Reported measurements

## Ni0.744P0.026Sn0.23 (Fm-3m, Ni3Sn HT, BiF3 type, annealed at 850 C, composition by EPMA)
Lab-measured results
unit cell: a = 5.854 Å

## FeSO4(H2O)4 (rozenite)
Lab-measured results
unit cell: b = 13.65 Å, c = 7.98 Å

## NaCoO2 (powder, rhombohedral, ABCABC oxygen packing)
Lab-measured results
unit cell: a = 2.88 Å, c = 15.58 Å

## Ca6Sm2Na2(PO4)6F2 (P63/m, apatite)
Lab-measured results
unit cell: a = 9.389 Å, c = 6.895 Å

## LaFeSn2 (CeNiSi2 type)
Lab-measured results
unit cell: a = 4.511 Å, b = 17.81 Å, c = 4.511 Å

## Mn (γ)
Lab-measured results
unit cell: a = 3.854 Å

## Cd3(Co(CN)6)2(H2O)12 (Fm-3m)
Lab-measured results
unit cell: a = 10.6 Å

## Na (Im-3m, bcc, not marked as room temperature, probably low temperature)
Lab-measured results
unit cell: a = 4.225 Å